Measured properties

[measured] Bi0.37Pb0.63Sc0.37Ti0.63O3 (ceramic, perovskite, nanostructured, about 80 nm grains, poled at 150 C with 4 kV/mm): piezoelectric coefficient d31 = -14 pC/N
[measured] PbNb2O6 (ceramic, approximate, poled ceramic): piezoelectric coefficient d31 = -9 pC/N
[measured] PbTiO3 (P4mm, tetragonal perovskite): piezoelectric coefficient d31 = -25 pC/N
[measured] PbNb2O6 (ceramic, poled ceramic): piezoelectric coefficient d31 = -9 pC/N
[measured] BaTiO3 (tetragonal, [111]-poled multidomain, 20 um domains, along [111], 298 K): piezoelectric coefficient d31 = -103 pC/N
[measured] BaTiO3 (tetragonal, [111]-poled multidomain, 6.5 um domains, along [111], 298 K): piezoelectric coefficient d31 = -180 pC/N
[measured] ZnO: piezoelectric coefficient d31 = -5.4 pC/N
[measured] ZnS (P63mc, wurtzite): piezoelectric coefficient d31 = -1.1 pC/N
[measured] Pb0.90Sr0.10Zr0.53Ti0.47O3 (ceramic, poled): piezoelectric coefficient d31 = -103 pC/N
[measured] Na0.5K0.5NbO3 (ceramic, poled, low signal, 298 K): piezoelectric coefficient d31 = -51 pC/N
[measured] BaTiO3 (tetragonal, 31 resonator poled along [111]c, engineered domain configuration, graded domain size 3 to 8-9 um): piezoelectric coefficient d31 = -243 pC/N
[measured] PbNb2O6 (ceramic, polarized ceramic, 298 K): piezoelectric coefficient d31 = -11 pC/N
[measured] LiNbO3: piezoelectric coefficient d31 = -1 pC/N